When Al2O3 is measured, the bulk modulus is 238 GPa.

Researchers measured Mg65Cu25Gd10 (amorphous) and found that its bulk modulus is 45.1 GPa.

When Mg2SiO4 (Pnma, α (olivine, forsterite)) is measured, the bulk modulus is 136 GPa.

Researchers measured CsNO3 and found that its bulk modulus is 19.2 GPa.